- LiAlH4 (298.15 K): standard entropy (measured) 78.74 J/(mol K)